[experimental] Pd (hydrogen-loaded palladium, for H): activation energy of diffusion = 0.23 eV